{"formula": "Ag5SbS4 (Cmc21, at 580 nm, stephanite, R1, lower polarised reflectance)", "source": "measured", "reflectance [%]": 26.5}
{"formula": "Ni (at 589 nm, synthetic material)", "source": "measured", "reflectance [%]": 64.2}
{"formula": "Ag (film, at 10000 nm, freshly evaporated mirror coating, normal incidence)", "source": "measured", "reflectance [%]": 99.5}
{"formula": "Ag (film, at 10000 nm, coated plane mirror, directional-hemispherical)", "source": "measured", "reflectance [%]": 99.5}
{"formula": "Sn (at 7000 nm, polished surface)", "source": "measured", "reflectance [%]": 87}
{"formula": "Fe2O3 (at 589 nm, hematite, maximum of anisotropic reflectance)", "source": "measured", "reflectance [%]": 27.5}
{"formula": "Fe2O3 (R-3c, at 589 nm, hematite, in the basal plane)", "source": "measured", "reflectance [%]": 29.6}
{"formula": "TlCu5SbS2 (at 640 nm, rohaite, R1, minimum for polarised light)", "source": "measured", "reflectance [%]": 23.1}
{"formula": "Mn0.894Fe0.106S (Fm-3m, at 546 nm, alabandite)", "source": "measured", "reflectance [%]": 26}
{"formula": "FeAl2O4 (at 589.3 nm, hercynite)", "source": "measured", "reflectance [%]": 8.6}
{"formula": "AgCuS (Cmcm, at 580 nm, stromeyerite, R2, polished section)", "source": "measured", "reflectance [%]": 29.7}
{"formula": "Bi2S3 (at 546 nm, bismuthinite, along a)", "source": "measured", "reflectance [%]": 43.8}